Reported measurements

composition & method & refractive index \\
\hline
ZnSO4 (Pnma, at 589 nm, orthorhombic, greatest principal value) & experiment & 1.7 \\
NaAlSiO4 (at 589 nm, uniaxial form, along c) & experiment & 1.5 \\
AgI (P63mc, at 589 nm, iodyrite, least principal value) & experiment & 2.2 \\
SiO2 (at 589 nm, tridymite M (monoclinic), natural, least principal value) & experiment & 1.5 \\
NaAlSi2O6 (at 589 nm, jadeite, middle principal value) & experiment & 1.7 \\
LiTaO3 (at 633 nm, zero field) & experiment & 2.2 \\
Yb3SiO5 (at 589 nm, greatest principal value) & experiment & 1.8 \\
SrSO4 (at 589 nm, celestite) & experiment & 1.6 \\
HfO2 (film, at 8000 nm) & experiment & 1.9 \\
UO4(H2O)2 (at 589 nm, metastudtite, single value) & experiment & 1.7 \\
KFeSi3O8 (P-1, at 589 nm, Fe-microcline, synthetic, least principal value) & experiment & 1.6 \\
SiO2 (at 589 nm, low quartz, mean refractive index over directions) & experiment & 1.5 \\
CuO (at 671 nm, tenorite, middle principal value) & experiment & 2.6 \\
Si3N4 & experiment & 2 \\
HfO2 (film, at 488 nm) & experiment & 2 \\
GaN (P63mc, wurtzite, infrared) & experiment & 2.3 \\